Values from experiment

Experiments find that Mg0.13Fe0.87SiO3 (Pbca, orthopyroxene, M2 site, against metallic iron at 295 K, for Fe, 295 K) has an isomer shift of 1.1 mm/s.
Experiment gives UOTe (against Cu(I) source at 80 K, for Te, 78 K) an isomer shift of 0.31 mm/s.
Experiment gives Cu2Te (against 125I/Cu, for Te, 78 K) an isomer shift of 0.01 mm/s.
Experiments find that EuCu2 (against Eu2O3, for Eu, 4.2 K) has an isomer shift of -8.8 mm/s.